{"formula": "CaAl2Si2O8 (anorthite, treated as monoclinic, 298 K)", "source": "lab-measured", "elastic constant C44 [GPa]": 24}
{"formula": "LiCl (cubic, 295 K)", "source": "lab-measured", "elastic constant C44 [GPa]": 24.95}
{"formula": "Zn (hexagonal, 295 K)", "source": "lab-measured", "elastic constant C44 [GPa]": 38.79}
{"formula": "CdTe (F-43m, zincblende, 298 K)", "source": "lab-measured", "elastic constant C44 [GPa]": 19.94}
{"formula": "NaF (cubic, 298 K)", "source": "lab-measured", "elastic constant C44 [GPa]": 28.1}
{"formula": "CaLa2S4 (cubic, 298 K)", "source": "lab-measured", "elastic constant C44 [GPa]": 50}
{"formula": "TeO2 (P41212, paratellurite)", "source": "lab-measured", "elastic constant C44 [GPa]": 26.5}
{"formula": "Mg1.8Fe0.2SiO4 (olivine, isothermal, 298 K)", "source": "lab-measured", "elastic constant C44 [GPa]": 63.7}